[experimental] TiO2 (P42/mnm, film, rutile, indirect, gas-stabilized plasma sprayed coating, oxygen-deficient, 3.4% porosity, optical absorption edge): optical gap = 3.08 eV
[experimental] SiC (R3m, 15R, excitonic gap, free exciton energy, 0 K): optical gap = 2.99 eV
[experimental] HgIn2Te4 (I-42m, ordered vacancy compound, unpolarized, optical absorption, 298 K): optical gap = 0.9 eV
[experimental] Hg0.835Cd0.165Te (n-type, effective donors 4e16 cm-3, Burstein-Moss shifted above fundamental gap, infrared transmission, 150 K): optical gap = 0.1 eV
[experimental] CuGaSe2 (value at 0 K, 0 K): optical gap = 1.72 eV
[experimental] WO3 (film, monoclinic, indirect Tauc exponent 1/2, nanocrystalline porous film deposited at 573 K, optical transmission): optical gap = 3.46 eV
[experimental] WO3 (film, monoclinic, anodic film crystallized at 350 °C in argon, non-direct transitions, photocurrent spectroscopy, 298 K): optical gap = 2.75 eV
[experimental] TiO2 (film, Nb-doped, PLD film): optical gap = 3.0 eV